Values from experiment

Task: give the experimental result for Nd (M5, for Nd).
Answer: core-level binding energy 978 eV

Q: What core-level binding energy has been measured for SiC (C 1s, carbide component, as-received wafer, for C)?
A: 283.3 eV.

Q: What core-level binding energy has been measured for NaBr (3p1/2, for Br)?
A: 189 eV.

Task: give the experimental result for Te (4s, from valence band top, for Te).
Answer: core-level binding energy 169.4 eV

Task: give the experimental result for Ru (M4, for Ru).
Answer: core-level binding energy 284 eV

Task: give the experimental result for BaTiO3 (film, hexagonal, 2p1/2, nanocrystals in amorphous film, for Ti).
Answer: core-level binding energy 463.25 eV

Task: give the experimental result for TiO (Ti 2p3/2, for Ti).
Answer: core-level binding energy 455 eV

Q: What core-level binding energy has been measured for MoS2 (monolayer, 3d, P-doped, for Mo)?
A: 229.1 eV.

Q: What core-level binding energy has been measured for Ni (3p, for Ni)?
A: 66.5 eV.

Q: What core-level binding energy has been measured for WO2 (W 4f7/2, for W)?
A: 32.7 eV.

Task: give the experimental result for Cu2O (film, O 1s, oxide film on copper, for O).
Answer: core-level binding energy 530.1 eV

Q: What core-level binding energy has been measured for PbSO4 (4f7/2, for Pb)?
A: 139.6 eV.

Task: give the experimental result for Fe3O4 (2p3/2, for Fe).
Answer: core-level binding energy 710.6 eV

Q: What core-level binding energy has been measured for La1.85Sr0.15CuO4 (2p3/2 (L3), for Cu)?
A: 933.5 eV.

Q: What core-level binding energy has been measured for NaI (2p, for Na)?
A: 33.4 eV.

Task: give the experimental result for In2O3 (3p1/2, for In).
Answer: core-level binding energy 704 eV

Task: give the experimental result for LaB6 ((001) face, 4d3/2, relative to Fermi level, for La).
Answer: core-level binding energy 107 eV

Q: What core-level binding energy has been measured for BiOCl (powder, Bi 4f7/2, Bi3+ component, microplates, for Bi)?
A: 160.1 eV.

Q: What core-level binding energy has been measured for Eu2O3 (4s, for Eu)?
A: 360 eV.

Task: give the experimental result for U (4d5/2, relative to Fermi level, for U).
Answer: core-level binding energy 738 eV

Task: give the experimental result for Eu (4s1/2, for Eu).
Answer: core-level binding energy 366 eV

Task: give the experimental result for Er (3d3/2 (M4), relative to Fermi level, for Er).
Answer: core-level binding energy 1456 eV

Task: give the experimental result for In (4d, unsplit, for In).
Answer: core-level binding energy 16 eV

Task: give the experimental result for Zn0.9Co0.1O (film, Zn 2p1/2, nominal composition, sputtered at 30 W, C 1s at 285 eV, for Zn).
Answer: core-level binding energy 1045.5 eV

Task: give the experimental result for Al2O3 (2p, C 1s = 285.0 eV reference, for Al).
Answer: core-level binding energy 74.5 eV

Task: give the experimental result for K2Ni(CN)4 (2p3/2, for Ni).
Answer: core-level binding energy 855 eV

Task: give the experimental result for As (3d5/2, elemental As on chemically cleaned InGaAs surface, for As).
Answer: core-level binding energy 41.7 eV

Task: give the experimental result for Sm (3p3/2, for Sm).
Answer: core-level binding energy 1421 eV

Task: give the experimental result for Si (2p, for Si).
Answer: core-level binding energy 99.2 eV

Task: give the experimental result for Zr (2s, for Zr).
Answer: core-level binding energy 2530.9 eV

Q: What core-level binding energy has been measured for KI (powder, 2p3/2, relative to vacuum, charging-corrected with C 1s = 290.0 eV, for K)?
A: 297.9 eV.

Q: What core-level binding energy has been measured for K (2p3/2, relative to Fermi level, for K)?
A: 294.6 eV.